Reported measurements

| compound | piezoelectric coefficient d31 [pC/N], measured |
|---|---|
| Pb0.99Mo0.01Zr0.52Ti0.47O3 (ceramic, sintered in oxygen, poled at 4 MV/m) | -52 |
| GaN (298 K) | -1.9 |
| PbNb2O6 (ceramic, poled) | -5 |
| BaTiO3 (390 K) | -170 |
| AlN (P63mc, wurtzite) | -1.9 |
| CdS (hexagonal 6mm) | -5 |
| Ba2NaNb5O15 (orthorhombic 2mm) | -7 |
| ZnO (6mm, 298 K) | -5.2 |
| LiNbO3 | -1.3 |
| LiGaO2 | -2.8 |
| PbMg0.0473Nb0.0947Zr0.416Ti0.442O3 (ceramic, perovskite, poled, morphotropic phase boundary composition, 298 K) | -243 |
| PbMg0.2233Nb0.4467Ti0.33O3 (rhombohedral, single domain state) | -90 |